Measured properties

## Pd0.6Ag0.4
Measured results
resistivity: 40 μΩ cm

## Nb (Im-3m, bcc, 293 K)
Measured results
resistivity: 13 μΩ cm

## Pt (ideally pure, 150 K)
Measured results
resistivity: 4.78 μΩ cm

## Ga (298 K)
Measured results
resistivity: 15.2 μΩ cm

## Cu0.7Zn0.3 (293 K)
Measured results
resistivity: 6.2 μΩ cm

## HfB2
Measured results
resistivity: 12 μΩ cm

## Gd (hexagonal, 300 K)
Measured results
resistivity: 132 μΩ cm

## Sn (ideal, residual resistivity subtracted, 250 K)
Measured results
resistivity: 9.1 μΩ cm

## Fe (bulk, 293 K)
Measured results
resistivity: 9.7 μΩ cm

## Fe (printed as conductivity, 298 K)
Measured results
resistivity: 9.09 μΩ cm

## Pb (84.5 K)
Measured results
resistivity: 5.5 μΩ cm

## Ca (293 K)
Measured results
resistivity: 3.7 μΩ cm